[lab-measured] Sb (trigonal, 295 K): elastic constant C33 = 45 GPa
[lab-measured] Gd (hexagonal, 298 K): elastic constant C33 = 71.2 GPa
[lab-measured] V2O3 (high-temperature metallic phase, 273 K): elastic constant C33 = 336 GPa
[lab-measured] Be3Al2(SiO3)6 (beryl): elastic constant C33 = 265 GPa
[lab-measured] AlN (film, epitaxial film on sapphire): elastic constant C33 = 395 GPa
[lab-measured] Mg2Ca (P63/mmc): elastic constant C33 = 65.5 GPa
[lab-measured] CaMg(SiO3)2 (monoclinic, unique axis along z): elastic constant C33 = 175 GPa
[lab-measured] Be (P63/mmc, hcp α, 99.1% pure, 573 K): elastic constant C33 = 325.1 GPa
[lab-measured] Co2SiO4 (olivine, 298 K): elastic constant C33 = 234.2 GPa
[lab-measured] Mg (hexagonal): elastic constant C33 = 62 GPa
[lab-measured] Re (P63/mmc, hcp, 298 K): elastic constant C33 = 682.7 GPa
[lab-measured] CsC8 (stage 1, 298 K): elastic constant C33 = 58.3 GPa
[lab-measured] Ti (P63/mmc, hcp, 573 K): elastic constant C33 = 169.6 GPa
[lab-measured] Ru (P63/mmc, hcp, 573 K): elastic constant C33 = 600.6 GPa
[lab-measured] Ag2SO4(NH3)4 (P-421c, 293 K): elastic constant C33 = 42.57 GPa
[lab-measured] SiO2 (quartz, 293 K): elastic constant C33 = 107.2 GPa
[lab-measured] SiO2 (trigonal): elastic constant C33 = 108 GPa
[lab-measured] NiZr2 (293 K): elastic constant C33 = 144.8 GPa
[lab-measured] Tl (P63/mmc, α-Tl, hcp): elastic constant C33 = 54.9 GPa
[lab-measured] ZnO (hexagonal, 298 K): elastic constant C33 = 218 GPa
[lab-measured] La2CuO4 (orthorhombic, axis 3 normal to Cu-O planes; in-plane axes 1 and 2 not distinguished, 297 K): elastic constant C33 = 200 GPa
[lab-measured] C (P63/mmc, graphite, highly ordered pyrolytic graphite, in air, 298 K): elastic constant C33 = 36.5 GPa
[lab-measured] LiTaO3 (R3c, trigonal): elastic constant C33 = 277 GPa
[lab-measured] Ti (P63/mmc, α, hexagonal close-packed, adiabatic, 298 K): elastic constant C33 = 180.7 GPa